Reported measurements

Ba5.37Na0.66Nb8.88Ti1.05O30 was studied experimentally, and its ferroelectric Curie temperature equals 300 °C.
As measured, Pb0.975Sr0.02K0.005(Zr0.525Ti0.475)0.985Nb0.015O3 (ceramic) is found to have a ferroelectric Curie temperature of 351 °C.
PbFe0.5Nb0.5O3 (ceramic) was studied experimentally, and its ferroelectric Curie temperature equals 112 °C.
PbNb2O6 (ceramic, orthorhombic, 81.0% dense) was studied experimentally, and its ferroelectric Curie temperature equals 517 °C.
As measured, Ba0.85Ca0.15Zr0.05Ti0.95O3 (from the dielectric maximum, hydrothermally prepared) is found to have a ferroelectric Curie temperature of 125 °C.
K0.44Na0.52Li0.04Nb0.84Ta0.1Sb0.06O3 (ceramic) was studied experimentally, and its ferroelectric Curie temperature equals 253 °C.
Ba2NaNb5O15 (tungsten bronze, on cooling) was studied experimentally, and its ferroelectric Curie temperature equals 560 °C.
Sr0.25Ba0.75Nb2O6 (tungsten bronze) was studied experimentally, and its ferroelectric Curie temperature equals 200 °C.